Experimental results

- HfF4 (for Hf-F): bond length (measured) 2.1 Å
- Tl (P63/mmc, hexagonal closest packed (A3), shorter of two near-neighbour distances, for Tl-Tl): bond length (measured) 3.404 Å